Experiment gives Ge (double acceptor, doubly charged A2-, for Fe) a defect level below the conduction band of 0.3 eV.
Experiments find that Ge (donor or acceptor, for Pt) has a defect level below the conduction band of 0.2 eV.
Experiment gives CdTe (donor, for Te antisite on Cd site) a defect level below the conduction band of 0.75 eV.
Experiment gives CdTe (donor, for Te antisite on Cd) a defect level below the conduction band of 0.75 eV.